- LaPd2B2C (I4/mmm, LuNi2B2C type): superconducting temperature (lab-measured) 1.8 K
- C8KHg0.7 (stage 2; Hg content approximate): superconducting temperature (lab-measured) 1.9 K
- Nb0.44Ti0.56: superconducting temperature (lab-measured) 10 K
- PrV2Al20: superconducting temperature (lab-measured) 0.05 K
- CsBi2 (Fd-3m, MgCu2 type): superconducting temperature (lab-measured) 4.75 K
- TlBa2CaCu2O7 (oxygen excess): superconducting temperature (lab-measured) 103 K
- NbH0.33 (body-centred cubic): superconducting temperature (lab-measured) 7.28 K
- NbN1.031 (Fm-3m, polycrystal, delta, B1 (rock-salt), sintered from powder, transition width 4.0 K): superconducting temperature (lab-measured) 13 K
- Ge0.55Nb3.45 (Pm-3n, A15): superconducting temperature (lab-measured) 4.9 K
- Pd0.55Cu0.45H0.7 (approximate, maximum over hydrogen content): superconducting temperature (lab-measured) 17 K
- CaAlSi (annealed at 750 C with Ca): superconducting temperature (lab-measured) 7.3 K
- Pb3Zr5 (D8_8): superconducting temperature (lab-measured) 4.6 K
- SnMo6S8 (PbMo6S8 type): superconducting temperature (lab-measured) 14 K
- La1.85Sr0.15Cu0.99Fe0.01O4 (onset, oxygen content 4-y): superconducting temperature (lab-measured) 26 K
- Tl2Ba2CaCu2O8 (Tl-2212, annealed in O2): superconducting temperature (lab-measured) 106 K
- YBa2Cu3O6Cl (onset; nominal composition): superconducting temperature (lab-measured) 72 K
- Nd1.845Ce0.155CuO4.02 (ceramic, zero resistance, annealed 15 h in argon): superconducting temperature (lab-measured) 12 K
- Ti10Zr40Nb50 (with 0.95 wt% O, solution treated 3 h at 1100 C): superconducting temperature (lab-measured) 9.2 K
- Cd (hexagonal): superconducting temperature (lab-measured) 0.56 K
- Tl2Ba2Ca2Cu3O10 (Tl-2223): superconducting temperature (lab-measured) 125 K
- TmBa2Cu3O7 (transition midpoint): superconducting temperature (lab-measured) 92.5 K
- Cu55Zr45 (amorphous, metallic glass): superconducting temperature (lab-measured) 0.65 K
- HgBa2Ca2Cu3O8 (Hg-1223, ambient pressure): superconducting temperature (lab-measured) 134 K
- Nb3Ga (made by fusion): superconducting temperature (lab-measured) 15.3 K
- ZrV2 (Fd-3m, C15): superconducting temperature (lab-measured) 9.62 K
- B4LuRh4 (B4LuRh4 type (oC108)): superconducting temperature (lab-measured) 6.2 K
- Ir0.80Rh0.20 (nominal value): superconducting temperature (lab-measured) 0.03 K
- MoIr (atomically disordered): superconducting temperature (lab-measured) 1.85 K
- La1.85Sr0.15CuO4 (I4/mmm, K2NiF4 type): superconducting temperature (lab-measured) 38 K
- N0.0023Nb0.998: superconducting temperature (lab-measured) 9.2 K
- NbC (Fm-3m, film, B1, as-deposited, before ion irradiation): superconducting temperature (lab-measured) 11 K
- Nb0.6Ta0.4: superconducting temperature (lab-measured) 6.25 K